Experiment gives Fe an elastic constant C44 of 122 GPa.

Experiment gives Hg (rhombohedral, adiabatic, 83 K) an elastic constant C44 of 12.9 GPa.

Experiments find that CdS has an elastic constant C44 of 15.8 GPa.

Experiment gives BrC14 (stage 2) an elastic constant C44 of 0.08 GPa.

Experiments find that TeO2 (tetragonal, 298 K) has an elastic constant C44 of 26.68 GPa.

Experiment gives MgSiO3 (enstatite, orthorhombic, adiabatic, 298 K) an elastic constant C44 of 78 GPa.

Experiment gives CsAl(SeO4)2(H2O)12 (alum) an elastic constant C44 of 7.42 GPa.

Experiments find that H2O (hexagonal ice) has an elastic constant C44 of 3.19 GPa.

Experiments find that Pb0.939Tl0.061 (296 K) has an elastic constant C44 of 14.4 GPa.

Experiments find that Cu0.77Zn0.23 (α) has an elastic constant C44 of 71.3 GPa.

Experiments find that Fe3Al2(SiO4)3 (almandine garnet, natural garnet, 293 K) has an elastic constant C44 of 94.4 GPa.

Experiment gives NaF (Fm-3m, B1, adiabatic, 298 K) an elastic constant C44 of 28.2 GPa.